Measured properties

By experiment, one obtains for Ga (polycrystal) a work function of 4.4 eV. By experiment, one obtains for Lu a work function of 3.1 eV. By experiment, one obtains for Bi (rhombohedral) a work function of 4.22 eV. By experiment, one obtains for LaB6 ((110) face, Richardson work function, 1300 to 1950 K) a work function of 3.09 eV. Measurements on W (Im-3m, (100) face, bcc) yield a work function of 4.65 eV. By experiment, one obtains for Ba3Sc4O9 (thermionic, 1300 K) a work function of 2.42 eV. By experiment, one obtains for W ((110) face, measured with Sr atomic beam, hot surface) a work function of 5.44 eV. Measurements on Th (Fm-3m, fcc) yield a work function of 3.51 eV. Measurements on WO3 (film) yield a work function of 6.2 eV. Measurements on VB2 (extrapolated to 0 K from linear high-temperature dependence) yield a work function of 3.98 eV. Measurements on Ag ((111) face) yield a work function of 4.48 eV. Measurements on Bi (R-3m, A7) yield a work function of 4.28 eV. Measurements on Ca12Al14O33 (electron-doped electride C12A7:e-, surface filed in vacuum) yield a work function of 2.4 eV. Measurements on ZnO (film, doped with 0.2 at.% F, ALD film) yield a work function of 4.63 eV. Measurements on CeB6 (film, from Richardson plot, thick coating) yield a work function of 2.6 eV. Measurements on Nb (polycrystal, from Cs+/I- ion ratio with CsI beam, 1942 K) yield a work function of 3.92 eV. By experiment, one obtains for Na (Im-3m, film, (100) face, bcc, deposited on W(100), face not verified) a work function of 2.3 eV. By experiment, one obtains for Ag (approximate value, before Cs deposition) a work function of 4.5 eV. Measurements on Pt ((100) face) yield a work function of 5.8 eV. By experiment, one obtains for Ta (Im-3m, bcc (A2)) a work function of 4.3 eV. Measurements on Cu yield a work function of 4.83 eV. Measurements on Cu (polycrystal) yield a work function of 4.46 eV. By experiment, one obtains for Pt (W0 in W = W0 + alpha T, extrapolated to 0 K) a work function of 5.32 eV. By experiment, one obtains for Cd (polycrystal) a work function of 4.08 eV. By experiment, one obtains for Bi a work function of 4.4 eV. By experiment, one obtains for Pt (fcc) a work function of 5.6 eV. Measurements on Mo2B5 yield a work function of 3.38 eV. Measurements on Ir ((100) face) yield a work function of 5.67 eV. Measurements on ZrO2 (activated, Richardson constant 0.363, 1700 to 2000 K) yield a work function of 3.12 eV. By experiment, one obtains for Ta (Richardson plot value, 1200 to 2000 K) a work function of 4.19 eV. By experiment, one obtains for Ta (Im-3m, bcc (A2)) a work function of 4.25 eV. Measurements on W (Richardson constant A = 60 A/cm2/K2) yield a work function of 4.52 eV.